When LiB3O5 (Pna21) is measured, the density is 2.47 g/cm³.
Researchers measured SiO2 (amorphous, lechatelierite (fused silica)) and found that its density is 2.2 g/cm³.
When BaSiO3 (given as specific gravity) is measured, the density is 4.4 g/cm³.
Researchers measured NaAlSiO4 (low nepheline, 298 K) and found that its density is 2.623 g/cm³.
When Tl (hexagonal, 298 K) is measured, the density is 11.85 g/cm³.
Researchers measured Mg3TiB2O8 (Pnma, warwickite) and found that its density is 3.35 g/cm³.
Researchers measured ZnSe (F-43m, stilleite, calculated from X-ray cell) and found that its density is 5.29 g/cm³.
When As (hexagonal scalenohedral) is measured, the density is 5.7 g/cm³.
Researchers measured Ca (specific gravity relative to water) and found that its density is 1.55 g/cm³.
Researchers measured Li (rounded value, 298 K) and found that its density is 0.53 g/cm³.
Researchers measured KH2AsO4 (tetragonal) and found that its density is 2.868 g/cm³.
Researchers measured CaFe3O(Si2O7)(OH) (ilvaite) and found that its density is 4 g/cm³.
Researchers measured Cu3Bi(SeO3)2O2Cl (Pmmn, francisite, calculated from X-ray cell) and found that its density is 5.42 g/cm³.
Researchers measured HfV2 (Laves C15) and found that its density is 9.3 g/cm³.
When Ag19Pb10Sb51S96 (roshchinite, orthorhombic) is measured, the density is 5.265 g/cm³.
When Ce2(SO4)3(H2O)9 (P63/m, hexagonal) is measured, the density is 2.831 g/cm³.
Researchers measured Cr2O3 (R-3c, Fe2O3 type) and found that its density is 5.215 g/cm³.
When Cu9Fe8S16 (I-43m, talnakhite, measured specific gravity) is measured, the density is 4.29 g/cm³.
When CaAl2Si2O8 (anorthite, mineral, up to 10% albite) is measured, the density is 2.76 g/cm³.
When PuO2 is measured, the density is 11.5 g/cm³.
When PdIn1.26Sb0.74 (τ1, tetragonal, calculated from X-ray cell) is measured, the density is 8.995 g/cm³.
When Mo (Im-3m, bcc) is measured, the density is 10.23 g/cm³.
When Cu2SiS3 (low-temperature form) is measured, the density is 3.63 g/cm³.
When Zn2TiO4 (Fd-3m, spinel) is measured, the density is 5.32 g/cm³.
Researchers measured SrCl2(H2O)6 (listed as specific gravity, 290 K) and found that its density is 1.933 g/cm³.
Researchers measured Ca0.47Na0.53Mg0.31Fe0.22Al0.49Si1.98O6 (omphacite, natural mineral) and found that its density is 3.378 g/cm³.
Researchers measured BeO (hexagonal) and found that its density is 3 g/cm³.
Researchers measured (NH4)2Co(SO4)2(H2O)6 (monoclinic) and found that its density is 1.902 g/cm³.
When Si3N4 (reinforcement fibre) is measured, the density is 3.2 g/cm³.
Researchers measured YAl3(BO3)4 and found that its density is 3.72 g/cm³.
Researchers measured BN (ceramic, 0 to 5% porosity) and found that its density is 2.25 g/cm³.
Researchers measured BiF3 (cubic, 298 K) and found that its density is 8.3 g/cm³.